Laboratory data

compound, source, refractive index
"Zn2(AsO4)(OH) (at 589 nm, paradamite)", experimental, 1.8
"(ZrO2)0.8(Y2O3)0.2 (at 633 nm, cubic)", experimental, 2.1
"KAlSi2O6 (leucite, mean index, weakly birefringent)", experimental, 1.5
"K2Ca23Si12O48 (at 589 nm, along c)", experimental, 1.7